Values from experiment

compound, source, density [g/cm³]
"Mn2SnS4 (tetragonal, calculated from X-ray cell)", experimental, 4.15
CoSO4(H2O)5 (triclinic), experimental, 2.2
NiFe2O4, experimental, 5.34
"Pb9Sb22S42 (P63, zinkenite)", experimental, 5.3
"ZrAl2 (P63/mmc, C14, MgZn2 type Laves phase, calculated from X-ray cell)", experimental, 4.56
"SiC (β, whisker)", experimental, 3.22
Mg3Al2Si3O12 (298 K), experimental, 3.559
"Na2BeSi2O6 (Fdd2, chkalovite, calculated from X-ray cell)", experimental, 2.7
Np (298 K), experimental, 20.2
"AlF3 (R32, hexagonal, calculated from crystal structure)", experimental, 3.197
NdB4, experimental, 5.82
"SiC (beta, whisker, from specific gravity)", experimental, 3.15